- Pb (fcc): thermal conductivity (measured) 35 W/(m K)
- InP (300 K): thermal conductivity (measured) 68 W/(m K)
- Gd (from smoothed fit to data, 100 K): thermal conductivity (measured) 14 W/(m K)
- Al2O3 (ceramic, typical value, 673 K): thermal conductivity (measured) 12 W/(m K)